{"formula": "Mg (373 K)", "source": "experimental", "thermal conductivity [W/(m K)]": 159.2}
{"formula": "MgO (298 K)", "source": "experimental", "thermal conductivity [W/(m K)]": 50}
{"formula": "Si (film, single-crystal SOI layer, 3 um thick, B-doped 1.0e17 cm-3, 300 K)", "source": "experimental", "thermal conductivity [W/(m K)]": 128}
{"formula": "Si (Fd-3m, diamond)", "source": "experimental", "thermal conductivity [W/(m K)]": 138}